formula, source, electronic permittivity
LiH (low temperature), experimental, 3.6
"Na0.99Ca0.01Al1.01Si2.99O8 (plagioclase, optical frequencies, natural mineral)", experimental, 2.3
AgBr (optical dielectric constant), experimental, 4.7
LiBr, experimental, 3.2
"GaSe (P63/mmc, hexagonal, along c)", experimental, 5.8
"CaSO4(H2O)2 (gypsum, at optical frequencies, along b)", experimental, 2.3
"Ga2O3 (R-3c, α, corundum)", experimental, 3.7
"LiNbO3 (along a, 298 K)", experimental, 5
"Al0.15Ga0.85N (film, along c)", experimental, 5
"PrB6 (film, bound-electron part, from ε' versus squared wavelength)", experimental, 11
"Ge (below interband, above phonon frequencies)", experimental, 16
"CdSe (P63mc, wurtzite, averaged)", experimental, 6
"GeS (along c, 298 K)", experimental, 10
MgO, experimental, 2.9
InSb, experimental, 16